Reported measurements

Researchers measured NiCl2 (Curie-Weiss fit above 540 K) and found that its Curie-Weiss temperature is 28 K.
When LaMnO3 (monoclinic, Mn4+-free, annealed in CO2-Ar-H2, fit below structural transition) is measured, the Curie-Weiss temperature is 50 K.
Researchers measured GdNi5 (Haucke phase) and found that its Curie-Weiss temperature is 30 K.
When MnPO4 is measured, the Curie-Weiss temperature is -53 K.